Experimental results

composition, source, cohesive energy [kcal/mol]
RbCl, experimental, 152.4
"C (graphite, sublimation enthalpy at 298 K, 298.15 K)", experimental, 171.62